In the laboratory, B2O3 (polycrystal, 298 K) shows a standard entropy of 13 cal/(mol K).
In the laboratory, Zn(CN)2 (298 K) shows a standard entropy of 23 cal/(mol K).
In the laboratory, Ca2B2O5 (298 K) shows a standard entropy of 35 cal/(mol K).
In the laboratory, K2Si4O9 (β, 298 K) shows a standard entropy of 64 cal/(mol K).